Measured properties

UO2 (effective, from in-pile release analysis, for Br, 1042 K) | measured | diffusion coefficient 1.65e-14 cm²/s